Measured properties

## CsPdF3 (for Pd, 286.5 K)
Measured results
effective paramagnetic moment: 1.6 μB

## Os(NH3)6I3 (for Os, 298 K)
Measured results
effective paramagnetic moment: 2.2 μB

## FeOOH (Pnma, α, for Fe)
Measured results
effective paramagnetic moment: 6.4 μB

## Li5OsO6 (C2/m, for Os)
Measured results
effective paramagnetic moment: 0.92 μB

## YbCo2Zn19.62Cu0.38 (for Yb, along [111], 100 to 300 K)
Measured results
effective paramagnetic moment: 4.48 μB

## TbCu2Ge2 (for Tb)
Measured results
effective paramagnetic moment: 9.7 μB

## Pt0.99Mn0.01 (dilute Mn in Pt, fitted above spin-glass freezing, up to 4.2 K, for Mn)
Measured results
effective paramagnetic moment: 5.65 μB

## TbCu2Si2 (for Tb)
Measured results
effective paramagnetic moment: 9.35 μB

## Ce10Ru15Al75 (amorphous, Curie-Weiss fit above 30 K, nominal CeRu2Al10, for Ce)
Measured results
effective paramagnetic moment: 1.19 μB

## KOsF6 (for Os)
Measured results
effective paramagnetic moment: 3.2 μB

## CaFeO3 (perovskite, above the Néel temperature, for Fe)
Measured results
effective paramagnetic moment: 5.6 μB

## CsVCl3 (temperature-dependent, antiferromagnetic exchange, for V, 298 K)
Measured results
effective paramagnetic moment: 1.7 μB

## HoCu2Si2 (I4/mmm, ThCr2Si2 type, for Ho, 150 to 300 K)
Measured results
effective paramagnetic moment: 10.42 μB

## UPt3 (from high-temperature susceptibility, for U)
Measured results
effective paramagnetic moment: 3 μB

## CoI2 (for Co)
Measured results
effective paramagnetic moment: 5.18 μB

## MnTe (hexagonal, for Mn)
Measured results
effective paramagnetic moment: 6.07 μB

## KCuBr3 (at 295 K, falls on cooling from dimer coupling, for Cu, 295 K)
Measured results
effective paramagnetic moment: 1.52 μB

## MoBr3 (effective moment at this temperature, antiferromagnetic compound, not Curie-Weiss fit, for Mo, 293 K)
Measured results
effective paramagnetic moment: 1.24 μB

## VCl2(H2O)2 (strongly temperature-dependent moment, for V, 82 K)
Measured results
effective paramagnetic moment: 2.09 μB

## KMn0.94Ni0.06F3 (average over Mn and Ni)
Measured results
effective paramagnetic moment: 5.86 μB

## CsAgF3 (Pnma, GdFeO3 type, for Ag)
Measured results
effective paramagnetic moment: 0.65 μB

## CrSO4(H2O)6 (for Cr, 54 to 400 K)
Measured results
effective paramagnetic moment: 4.82 μB

## ErNiGe2 (Cmcm, CeNiSi2 type, for Er)
Measured results
effective paramagnetic moment: 9.69 μB

## Cu0.9951Mn0.0049 (annealed, quenched-melt ingot, for Mn)
Measured results
effective paramagnetic moment: 5.12 μB

## UGe2 (orthorhombic, Curie-Weiss fit above 450 K, for U, along [100], 450 to 800 K)
Measured results
effective paramagnetic moment: 3 μB

## RbCuAl(PO4)2 (P21/c, from Curie constant, for Cu)
Measured results
effective paramagnetic moment: 1.87 μB

## FeTaO4 (P42/mnm, for Fe)
Measured results
effective paramagnetic moment: 5.3 μB

## Sm (α, paramagnetic state, for Sm, 298 K)
Measured results
effective paramagnetic moment: 1.74 μB

## Gd5Si1.01Ge2.99 (monoclinic, for Gd)
Measured results
effective paramagnetic moment: 7.51 μB

## VCl3 (Curie-Weiss paramagnetic region, for V)
Measured results
effective paramagnetic moment: 2.85 μB

## Al1.998Cr0.002O3 (α, for Cr)
Measured results
effective paramagnetic moment: 3.88 μB

## BiCr0.3Ga0.7O3 (R3c, for Cr, 150 to 400 K)
Measured results
effective paramagnetic moment: 3.828 μB